composition	linear thermal expansion coefficient (lab-measured) [10⁻⁶/K]
UN (Fm-3m, rock-salt, 298 to 1273 K)	8.6
LaSn3 (75 K)	9.5
Sm (R-3m, α (Sm-type rhombohedral), along c, 297 K)	19
Al2TiO5 (ceramic, microcracked, sintered 2 h at 1600 C, 298 to 873 K)	-1.8
BaZr0.7Ce0.2Y0.1O3 (oxygen-deficient, dry Ar, cooling 5 K/min, possible partial hydration, 393 to 1023 K)	8.7
SnO2 (P42/mnm, cassiterite, in the basal plane, 313 K)	3.2
TlCl (99.999% purity)	55
Al2O3 (in the basal plane, 0 to 273 K)	1.6
U (α, along b, 293 to 923 K)	-9.3
La0.7Sr0.3Fe0.8Ni0.2O3 (perovskite, temperature range not clearly stated)	14
LiAlSiO4 (high eucryptite, in the basal plane)	8
Al (313 K)	23
Ca0.8Mg1.2Si2O6 (clinopyroxene, mean from room temperature, along c)	6.8
Ti2AlC (211 MAX phase, along a)	7.1
Te (293 to 373 K)	17
ZrSiO4 (zircon, along a)	3.2